Values from experiment

Tl (atomisation enthalpy at 298 K, 298 K) by measurement -> cohesive energy 182 kJ/mol
C (enthalpy of atomization from standard state, 298 K) by measurement -> cohesive energy 717 kJ/mol
Mn (standard enthalpy of atomisation, 298 K) by measurement -> cohesive energy 283 kJ/mol
Sc (enthalpy of atomisation at 298 K, 298 K) by measurement -> cohesive energy 382 kJ/mol
Sm (sublimation enthalpy to atoms at 298 K, 298 K) by measurement -> cohesive energy 207 kJ/mol
B10H14 (enthalpy of atomisation at 298.15 K, 298 K) by measurement -> cohesive energy 8720 kJ/mol
Li (heat of atomization) by measurement -> cohesive energy 164 kJ/mol
W (Im-3m, bcc) by measurement -> cohesive energy 837 kJ/mol
C (graphite, enthalpy of atomization) by measurement -> cohesive energy 725 kJ/mol
Co (atomisation enthalpy at 298.15 K, 298 K) by measurement -> cohesive energy 425 kJ/mol
Kr (solid) by measurement -> cohesive energy 11 kJ/mol
Be (standard enthalpy of atomisation) by measurement -> cohesive energy 321 kJ/mol
W (enthalpy of atomization at 25 C, 298 K) by measurement -> cohesive energy 840 kJ/mol
Sm (standard enthalpy of atomisation) by measurement -> cohesive energy 203 kJ/mol
Zn (atomisation enthalpy at 298.15 K, 298.15 K) by measurement -> cohesive energy 131 kJ/mol
Yb (atomisation enthalpy at 298 K, from standard state, 298 K) by measurement -> cohesive energy 152 kJ/mol
Eu (standard enthalpy of atomization) by measurement -> cohesive energy 177 kJ/mol
Ag (Fm-3m, fcc, standard enthalpy of atomization, 298 K) by measurement -> cohesive energy 285 kJ/mol
P (P4 molecular solid, heat of atomization) by measurement -> cohesive energy 315 kJ/mol
Pd (Fm-3m, fcc, heat of atomization at 298 K, 298 K) by measurement -> cohesive energy 390 kJ/mol
Ni (enthalpy of atomization at 298 K, 298 K) by measurement -> cohesive energy 430 kJ/mol
Ta (enthalpy of atomisation at 298.15 K, 298 K) by measurement -> cohesive energy 782 kJ/mol
Au by measurement -> cohesive energy 365 kJ/mol
Co (atomization enthalpy at 298 K, 298 K) by measurement -> cohesive energy 425 kJ/mol